Laboratory data

- SiO2 (amorphous, for Ne, 353 to 453 K): diffusion prefactor D0 (measured) 5.1e-05 cm²/s
- KCl (for Cd, 620 to 770 K): diffusion prefactor D0 (measured) 4.7e-05 cm²/s
- CdS (for Te, 973 to 1273 K): diffusion prefactor D0 (measured) 1.3e-07 cm²/s
- W (for P, 2153 to 2453 K): diffusion prefactor D0 (measured) 27 cm²/s
- InAs (for Au, 873 to 1173 K): diffusion prefactor D0 (measured) 0.0058 cm²/s
- Cu0.702Ni0.093Zn0.205 (polycrystal, for Zn): diffusion prefactor D0 (measured) 1.4 cm²/s
- Sn (for Au, along [100], 400 to 510 K): diffusion prefactor D0 (measured) 0.16 cm²/s
- W (bcc, for H, 270 to 2500 K): diffusion prefactor D0 (measured) 0.0038 cm²/s
- Ag0.83Au0.17 (for Ag, 903 to 1283 K): diffusion prefactor D0 (measured) 0.32 cm²/s
- Nb0.32U0.68 (γ, chemical interdiffusion, for Nb, 1348 to 1573 K): diffusion prefactor D0 (measured) 1.9 cm²/s
- Ag (fcc, second term of two-exponential fit, for Ag, 594 to 994 K): diffusion prefactor D0 (measured) 3.3 cm²/s
- Ni0.9917Cr0.0083 (for C, 773 to 1073 K): diffusion prefactor D0 (measured) 0.15 cm²/s
- Si (for Al, 1273 to 1563 K): diffusion prefactor D0 (measured) 7.4 cm²/s
- Ce (γ (fcc), for Ce, 801 to 965 K): diffusion prefactor D0 (measured) 0.55 cm²/s
- Fe (α (bcc), interstitial diffusion, for C): diffusion prefactor D0 (measured) 0.02 cm²/s
- Si (for As): diffusion prefactor D0 (measured) 24 cm²/s